composition & method & unit cell \\
\hline
Zn4(PO4)2(OH)2(H2O)3 (spencerite) & experiment & a = 11.19 Å, b = 5.28 Å, c = 10.44 Å \\
ThCa(CO3)2F2(H2O)3 (P-62c, thorbastnäsite) & experiment & a = 6.99 Å, c = 9.71 Å \\
Ca10(PO4)6Cl2 (apatite) & experiment & c = 6.76 Å \\
LiNiO2 (R-3m, α-NaFeO2 type) & experiment & a = 2.89 Å, c = 14.21 Å \\
PbZr0.6Ti0.4O3 (film, pseudo-cubic perovskite, pseudo-cubic cell, sol-gel film on (110) sapphire) & experiment & a = 4.08 Å \\
PtS (tP4) & experiment & a = 3.47 Å \\
TbMn2Ge2 (I4/mmm, powder, ThCr2Si2 type) & experiment & a = 4 Å, c = 10.85 Å \\
Rb2ThO3 (Fm-3m, cubic, NaCl type) & experiment & a = 5.47 Å \\
TaBr5 (orthorhombic) & experiment & a = 6.16 Å \\
Tl4SiSe4 & experiment & a = 11.66 Å, b = 7.28 Å, c = 24.9 Å \\
Tl2Mg(SO4)2(H2O)6 (H4_4 ((NH4)2Mg(SO4)2(H2O)6 type)) & experiment & a = 9.22 Å, b = 12.42 Å, c = 6.19 Å \\
Ca4(AlO2)8(SiO2)8(H2O)16 (gismondine) & experiment & a = 10.02 Å, b = 10.62 Å, c = 9.84 Å \\
Ca10(VO4)6(OH)2 (P63/m, apatite) & experiment & a = 9.82 Å \\
NbSn2 (CuMg2 type, orthorhombic) & experiment & c = 19.15 Å \\
CuSbS2 (chalcostibite) & experiment & a = 6.03 Å, b = 14.51 Å, c = 3.8 Å \\
TlBa2Ca2Cu3O9 & experiment & a = 3.84 Å, c = 15.88 Å \\